Cr by measurement -> Néel temperature 311.7 K
CeC2 (powder, CaC2 type) by measurement -> Néel temperature 33 K
BiFeO3 (perovskite, approximate) by measurement -> Néel temperature 640 K
Nd0.47Sr0.53MnO3 (film, ferromagnetic to antiferromagnetic transition on cooling) by measurement -> Néel temperature 200 K